Laboratory data

CoO (Fm-3m, NaCl type, extrapolated to 0 K, for Co) | measured | ordered moment 3.8 μB
DyCoSi2 (Cmcm, CeNiSi2 type, for Dy, 4.2 K) | measured | ordered moment 5.74 μB
DyRh2Ge2 (for Dy) | measured | ordered moment 9.27 μB
ErAlGa (P6/mmm, AlB2 type, for Er) | measured | ordered moment 4.9 μB
Y2Fe14B (Fe5 site (16k1), for Fe, 4.2 K) | measured | ordered moment 2.25 μB
DySb (Fm-3m, for Dy, 5.8 K) | measured | ordered moment 9.4 μB
CsCoCl3 (for Co, 4.2 K) | measured | ordered moment 2.3 μB
Sr2Fe0.9V0.1MoO6 (I4/m, powder, tetragonal double perovskite, Fe site with antisite Mo, moments refined along [110], for Fe, 4 K) | measured | ordered moment 3.5 μB